Values from experiment

## Re (P63/mmc, hcp, conductivity)
Measured results
resistivity: 19.6 μΩ cm

## Al
Measured results
resistivity: 2.652 μΩ cm

## Au0.867Cr0.073Pd0.060 (293 K)
Measured results
resistivity: 36.9 μΩ cm

## Mg (printed as conductivity, 298 K)
Measured results
resistivity: 4.35 μΩ cm